Values from experiment

composition	elastic constant C44 (measured) [GPa]
H2O (ice, hexagonal, 257 K)	3.1
Ti0.47V0.53 (β (bcc))	41